Reported measurements

When TiO2 (ceramic, 500 K) is measured, the linear thermal expansion coefficient is 8.4 10⁻⁶/K. When Y2W3O12 (along b, 473 to 1073 K) is measured, the linear thermal expansion coefficient is -5.13 10⁻⁶/K. When GdVO4 (I41/amd, zircon, along a) is measured, the linear thermal expansion coefficient is 1.5 10⁻⁶/K. When Zn (along c, 253 to 293 K) is measured, the linear thermal expansion coefficient is 64.3 10⁻⁶/K.